compound & method & ordered moment [μB] \\
\hline
HoNi2Si2 (for Ho) & experiment & 9.6 \\
Fe3Ga (site D, for Fe, 298 K) & experiment & 2.2 \\
Cr2As (P4/nmm, Cu2Sb type, M(II) site, for Cr) & experiment & 1.3 \\
MnGeO3 (Pbca, orthopyroxene (enstatite type), first Mn sublattice, for Mn, 1.1 K) & experiment & 4.4 \\
Cr (Im-3m, bcc, for Cr) & experiment & 0.45 \\
CrCl2 (distorted TiO2 (rutile) type, for Cr) & experiment & 3.9 \\
FeBr2 (P-3m1, CdI2 type, extrapolated to 0 K, for Fe) & experiment & 4.4 \\
Rb2FeF5 (extrapolated to 0 K, for Fe, 0 K) & experiment & 3.5 \\
FePd3 (Pm-3m, Cu3Au (L1_2) type, ordered, extrapolated to 0 K, for Pd, 0 K) & experiment & 0.45 \\
NiO (for Ni) & experiment & 1.8 \\
TbFeO3 (Pnma, for Fe, 97 K) & experiment & 4.8 \\
NiO (for Ni) & experiment & 1.8 \\
Fe (bcc, for Fe, 0 K) & experiment & 2.2 \\
Cu3Mn2Al (Fd-3m, cubic, for Mn, 4.2 K) & experiment & 4.5 \\
HoRu2Ge2 (square-modulated structure, for Ho, along c) & experiment & 6.6 \\
Ce(Fe0.8Co0.2)2 (polycrystal, in 1.9 T, assuming 6.66 3d electrons, dipole term neglected, for Fe, 100 K) & experiment & 1.1 \\
NpAs2 (P4/nmm, ferromagnetic phase below 18 K, moments along c, for Np) & experiment & 1.4 \\
CuNMn3 (tetragonal, Mn III site, approximate, for Mn) & experiment & 1.1 \\
NdNi2B2C (for Nd, along a, 1.5 K) & experiment & 2.1 \\
HoRh4B4 (for Ho, along c) & experiment & 8.7 \\
HoNiGe2 (Cmcm, CeNiSi2 type, for Ho) & experiment & 6.4 \\
Fe3Pt (ordered fcc, for Pt) & experiment & 0.5 \\
Nd3Co13B2 (4h site, for Co, 295 K) & experiment & 1.4 \\
YBa2Cu2.94Fe0.06O6.3 (saturation, M2 site (Cu2 planes), site average with Fe, for Cu) & experiment & 0.54 \\
Co (net of 3d and 4s parts, for Co) & experiment & 1.7 \\
V2O3 (monoclinic, zero-temperature moment, about 71 deg to hexagonal c-axis, for V, 0 K) & experiment & 1.2 \\
Tb3Fe5O12 (garnet, site C'1, double umbrella structure, for Tb, 80 K) & experiment & 4.7 \\
Fe (Fm-3m, γ (fcc), approximate value, for Fe) & experiment & 0.6 \\
Tb (ferromagnetic phase, for Tb, in the basal plane) & experiment & 9 \\
Nd0.45Y0.55MnO3 (amplitude of collinear spin density wave, for Mn, along b, 30 K) & experiment & 2.8 \\
TbAs (NaCl type, low temperature, for Tb) & experiment & 7.7 \\
Co2SiO4 (Co2 site (4c), for Co) & experiment & 3.4 \\